Measured properties

AgBr (I) | measured | melting point 703 K
CeAl4 | measured | melting point 1518 K
Cr2B (hexagonal) | measured | melting point 2088 K
AlSb (zincblende) | measured | melting point 1333 K
Mg (99.8+% pure) | measured | melting point 923 K
Hg (solid, triple point) | measured | melting point 234.2 K
Te3Cl2 | measured | melting point 511.15 K
LiCl (Fm-3m, NaCl type) | measured | melting point 886 K
Lu | measured | melting point 1939 K
Sb (rhombohedral, A7) | measured | melting point 903.9 K
Ag (99.9+% pure) | measured | melting point 1234 K
TaC | measured | melting point 4200 K
TiN | measured | melting point 3205 K
Li | measured | melting point 453.4 K
SO3 (branched-chain form) | measured | melting point 335.4 K
ZrF4 (under own vapour pressure above 1 atm) | measured | melting point 1205 K
Ar (solid) | measured | melting point 85.2 K
CeB6 | measured | melting point 2823 K
Al(NO3)3(H2O)9 | measured | melting point 346.15 K
Fe0.95O | measured | melting point 1641 K
SrF2 | measured | melting point 1735 K
Gd (β (bcc)) | measured | melting point 1585 K
NaReO4 | measured | melting point 693 K
HCl (cubic) | measured | melting point 158.91 K